{"formula": "Bi (single-ellipsoid tensor component, tilt ignored, from galvanomagnetic data, along binary, 80 K)", "source": "lab-measured", "electron mobility [m²/(V s)]": 55.7}
{"formula": "HgSe (1.1e+18 carriers per cm³, Hall, 300 K)", "source": "lab-measured", "electron mobility [m²/(V s)]": 1.16}